Reported measurements

Researchers measured Mg3Si4O10(OH)2 (talc, 298.15 K) and found that its formation enthalpy is -5921 kJ/mol. Researchers measured Na3AlF6 (cryolite, monoclinic, 298 K) and found that its formation enthalpy is -3297 kJ/mol. When PtS2 (298 K) is measured, the formation enthalpy is -117.2 kJ/mol. Researchers measured KMg3AlSi3O10(OH)2 (phlogopite, disordered, 298.15 K) and found that its formation enthalpy is -6226 kJ/mol. When CaMgSiO4 (monticellite, 298 K) is measured, the formation enthalpy is -2250 kJ/mol. Researchers measured Mg2SiO4 (298 K) and found that its formation enthalpy is -2179.4 kJ/mol. When BaPtCl6 (298 K) is measured, the formation enthalpy is -1181 kJ/mol. Researchers measured ReBr3 (monoclinic, 298 K) and found that its formation enthalpy is -175.7 kJ/mol. When Rb2SnCl6 (298 K) is measured, the formation enthalpy is -1529 kJ/mol. When CaCO3 (BaCO3 type, 298 K) is measured, the formation enthalpy is -1207 kJ/mol. When Al(OH)3 (monoclinic, 298 K) is measured, the formation enthalpy is -1287.4 kJ/mol. When NbCl3.13 (298 K) is measured, the formation enthalpy is -601.2 kJ/mol. Researchers measured BiOCl (298.15 K) and found that its formation enthalpy is -366.9 kJ/mol. When H5IO6 (monoclinic) is measured, the formation enthalpy is -762 kJ/mol. Researchers measured Cr5Si3 (298 K) and found that its formation enthalpy is -211.4 kJ/mol. Researchers measured GaSb (298 K) and found that its formation enthalpy is -41.8 kJ/mol.